As measured, SiC (F-43m, zincblende, best value reported) is found to have an electron mobility of 1100 cm²/(V s).
As measured, GaAs (film, 7e+17 carriers per cm³, n-type, Si-doped, 250 nm layer on Si, free of antiphase boundaries, Hall, 300 K) is found to have an electron mobility of 2000 cm²/(V s).
As measured, CdS (film, hexagonal, n-type, chemical bath deposited at 85 C, Hall) is found to have an electron mobility of 118.3 cm²/(V s).
As measured, InSb (n-type, 1e14 to 1e15 carriers per cm3, 80 K) is found to have an electron mobility of 400000 cm²/(V s).
As measured, InP (pulled, est. impurities 1e17 cm-3, 77 K) is found to have an electron mobility of 5000 cm²/(V s).
As measured, Cu (approximate value, 298 K) is found to have an electron mobility of 30 cm²/(V s).
As measured, ZnO (1e+14 carriers per cm³, weakly n-type bulk substrate, approximate value) is found to have an electron mobility of 150 cm²/(V s).
Ge (Fd-3m, diamond structure) was studied experimentally, and its electron mobility equals 4400 cm²/(V s).